Values from experiment

By experiment, one obtains for Ag (at 2000 nm, 298 K) a refractive index of 0.65.

By experiment, one obtains for AlO(OH) (at 589 nm, diaspore, middle principal value) a refractive index of 1.7.

By experiment, one obtains for ZnSe (at 3400 nm, CVD material) a refractive index of 2.4.

Measurements on CsI (emission peak 315 nm) yield a refractive index of 1.9.

Measurements on Ca2(UO2)(CO3)3(H2O)10 (at 589 nm, uranothallite, least principal value) yield a refractive index of 1.5.

By experiment, one obtains for KClO4 (Pnma, at 589 nm, orthorhombic, middle principal value) a refractive index of 1.5.

Measurements on GaAs0.375P0.625 (polycrystal, at 620 nm, Se- or Te-doped, n~1e18 cm-3, 87 K) yield a refractive index of 3.5.

Measurements on K2S2O8 (P-1, at 589 nm, triclinic, greatest principal value) yield a refractive index of 1.6.

By experiment, one obtains for Au (at 10600 nm, 298 K) a refractive index of 8.6.

By experiment, one obtains for SiO2 (amorphous, film, at 500 nm, evaporated) a refractive index of 1.5.

Measurements on CdO (long-wavelength limit, n infinity) yield a refractive index of 2.1.

Measurements on ZnS (F-43m, at 1400 nm, zincblende, 300 K) yield a refractive index of 2.3.

Measurements on Al2SiO5 (at 589 nm, andalusite, least principal value) yield a refractive index of 1.6.

Measurements on AgBr (at 589 nm, bromargyrite) yield a refractive index of 2.3.

By experiment, one obtains for BP (F-43m, at 514.5 nm, zincblende, 298 K) a refractive index of 3.3.

Measurements on PbFe4As10O22 (P-1, at 589 nm, ludlockite, least principal value) yield a refractive index of 2.

By experiment, one obtains for ZnCO3 (R-3c, at 589 nm, smithsonite, mean of the principal indices) a refractive index of 1.7.

By experiment, one obtains for Al4C3 (at 589 nm, hexagonal) a refractive index of 2.7.

By experiment, one obtains for NaClO4 (Cmcm, at 589 nm, orthorhombic (H0_1), greatest principal value) a refractive index of 1.5.

By experiment, one obtains for Cu (film, at 397 nm) a refractive index of 1.3.

Measurements on InP (at 1500 nm) yield a refractive index of 3.2.

By experiment, one obtains for Al2(SO4)3(H2O)17 (P-1, at 589 nm, alunogen, middle principal value) a refractive index of 1.5.

By experiment, one obtains for KH2PO4 (at 1500 nm, along c) a refractive index of 1.5.

Measurements on Be3Ca4Zn2(PO4)6(H2O)9 (at 589 nm, greatest principal value) yield a refractive index of 1.6.

By experiment, one obtains for LaF3 (film, at 550 nm, indicative, varies with preparation) a refractive index of 1.6.

By experiment, one obtains for KAlSi3O8 (at 589 nm, orthoclase, greatest principal value) a refractive index of 1.5.

By experiment, one obtains for Na4Ti2(Si4O11)2(H2O)5 (at 589 nm, penkvilksite, greatest principal value) a refractive index of 1.7.

By experiment, one obtains for Se (film, evaporated film) a refractive index of 2.4.

By experiment, one obtains for SiC (α) a refractive index of 2.9.

By experiment, one obtains for Si (at 30300 nm) a refractive index of 3.4.

Measurements on Al (film, at 650 nm, thick annealed film) yield a refractive index of 1.2.

Measurements on Au (at 248 nm) yield a refractive index of 1.5.